Experimental results

| compound | transverse speed of sound [km/s], lab-measured |
|---|---|
| CaMoO4 (Hill average from single-crystal elastic constants, 293 K) | 3.1 |
| GaSb (polarized along [1-10], along [110], 293 K) | 2.1 |
| MgO (Fm-3m, periclase, isotropic average from elastic moduli, 298 K) | 6 |
| SiO2 (α-quartz, along Y) | 3.8 |
| Er | 1.8 |
| NaBi(MoO4)2 (I41/a, scheelite type, polarised along [010], along [100]) | 2.4 |
| Pb5Ge3O11 (hexagonal, polarised along [100], along [010], 293 K) | 1.7 |
| Cu (orientation average, 298 K) | 2.3 |
| NaCl (isotropic average) | 2.6 |
| MgO (zero-pressure intercept of fit to high-pressure data, 298 K) | 6 |
| CsPbCl3 (Pm-3m, cubic perovskite, isotropic Hill average from single-crystal elastic constants, 323 K) | 1.2 |
| Au (polarised along [1-10], along [110], 298 K) | 0.87 |
| Bi (isotropic solid, 293 K) | 1.1 |